Values from experiment

In (in the basal plane, 100 K) by measurement -> linear thermal expansion coefficient 28 10⁻⁶/K
Co (hexagonal, in the basal plane, 298 K) by measurement -> linear thermal expansion coefficient 12 10⁻⁶/K
GdVO4 (I41/amd, approximate literature average, along a) by measurement -> linear thermal expansion coefficient 2 10⁻⁶/K
La2Ni0.5Cu0.5O4 (mean value, 293 to 1273 K) by measurement -> linear thermal expansion coefficient 12.8 10⁻⁶/K
ZnFe2O4 (298 to 1273 K) by measurement -> linear thermal expansion coefficient 9.85 10⁻⁶/K
Ni2Si by measurement -> linear thermal expansion coefficient 12 10⁻⁶/K
RbBr (Fm-3m, rock-salt, 140 K) by measurement -> linear thermal expansion coefficient 32.33 10⁻⁶/K
Nb (bcc) by measurement -> linear thermal expansion coefficient 7.8 10⁻⁶/K
MgF2 (polycrystal, 293 K) by measurement -> linear thermal expansion coefficient 11.1 10⁻⁶/K
ZnCr2O4 (spinel, 1073 K) by measurement -> linear thermal expansion coefficient 7.1 10⁻⁶/K
YBa2Cu3O7 (orthorhombic, along a) by measurement -> linear thermal expansion coefficient 14 10⁻⁶/K
Ag0.81In0.14Cd0.05 (15 mass% In, 5 mass% Cd, 473 K) by measurement -> linear thermal expansion coefficient 22.5 10⁻⁶/K